Table 4. Band gap of some solids
Material	E_g (eV)
ThTl₃	0
ThNiAsN	0
AuTh₂	0
Pb₃Th	0